Reported measurements

When Ag (polycrystal, for Te, 1043 to 1213 K) is measured, the activation energy of diffusion is 38.9 kcal/mol. When Si (for Si, 1318 to 1663 K) is measured, the activation energy of diffusion is 115.8 kcal/mol.